Experimental results

composition, source, density [g/cm³]
"Cu50Zr50 (amorphous, melt-spun metallic glass ribbon)", measured, 7.3
"SiO2 (amorphous, synthetic silica glass)", measured, 2.201
"Ce0.09Zr0.91O2 (P42/nmc, ceramic, tetragonal, sintered, fully dense, grain size about 300 nm)", measured, 6.21
Mn3O4 (body-centred tetragonal), measured, 4.84
"Fe2O3 (R-3c, polycrystal, hematite (α), bulk density, natural)", measured, 5.26
"P2O5 (M (rhombohedral), 195 K)", measured, 2.331
Cr2AlC (ceramic), measured, 5.21
"CaTiSiO5 (sphene, from specific gravity)", measured, 3.52
Rb8Th(MoO4)6 (monoclinic), measured, 4.41
Gd2O2S (Tb-doped), measured, 7.34
Cu0.581Ni0.419, measured, 8.88
NH4OCN (tetragonal), measured, 1.342